Values from experiment

Experiment gives AgBr (determined at T near half the Debye temperature, calorimetric) a Debye temperature of 140 K.